In the laboratory, ZrTe5 (sample B, sample-dependent absorption onset, optical conductivity) shows an optical gap of 0.1 eV. In the laboratory, Cd0.75Hg0.25Te (film, electrodeposited as x = 0.72, annealed at 300 C with Hg loss, optical absorption) shows an optical gap of 1.1 eV. In the laboratory, Cu2ZnSn(S0.25Se0.75)4 (film, kesterite, solar cell absorber, S/(S+Se) ratio by EDS, external quantum efficiency) shows an optical gap of 1.1 eV. According to lab measurements, BN (amorphous, film, CVD) has an optical gap of 5.9 eV. In the laboratory, Cs2Hg6S7 (undoped, allowed direct transition, optical absorption) shows an optical gap of 1.6 eV. According to lab measurements, SbSI (powder, indirect forbidden gap, powdered single crystals, Kubelka-Munk fit, diffuse reflectance) has an optical gap of 1.8 eV. In the laboratory, AgInSe2 (film, chalcopyrite, direct allowed, evaporated at 473 K substrate, 9 nm crystallites, optical absorption) shows an optical gap of 1.2 eV. In the laboratory, La2O3 shows an optical gap of 6.0 eV. In the laboratory, SiC (P63mc, 4H, indirect, exciton bandgap (exciton binding energy not added), optical absorption, 4.2 K) shows an optical gap of 3.3 eV. According to lab measurements, CeCo0.05Ti0.95O3.97 (powder, sol-gel) has an optical gap of 1.6 eV. In the laboratory, Al0.03Sn0.97O2 (P42/mnm, film, rutile, direct allowed, nominal 3% Al, sol-gel film, Tauc plot) shows an optical gap of 3.3 eV. According to lab measurements, Li3N (approximate value, optical measurements) has an optical gap of 2.2 eV. According to lab measurements, IrP2 (powder, arsenopyrite, approximate, diffuse reflectance, 295 K) has an optical gap of 1.0 eV. According to lab measurements, Bi2MoO6 (powder, orthorhombic, direct, oxygen-deficient, hollow microspheres of nanosheets, diffuse reflectance) has an optical gap of 2.5 eV. According to lab measurements, B (amorphous, film, sputtered) has an optical gap of 1.1 eV. According to lab measurements, Bi2Se3 (corrected for free-carrier effects, optical transmission, in the basal plane, 300 K) has an optical gap of 0.2 eV.